{"formula": "Ce (β)", "source": "measured", "magnetic order": "antiferromagnetic"}
{"formula": "Ce2Co7B3 (zero field, below 3 T)", "source": "measured", "magnetic order": "antiferromagnetic"}
{"formula": "RbMnCl3(H2O)2 (Pcca, α)", "source": "measured", "magnetic order": "antiferromagnetic"}
{"formula": "K0.058V(Cr(CN)6)0.79(SO4)0.058(H2O)0.93", "source": "measured", "magnetic order": "ferrimagnetic"}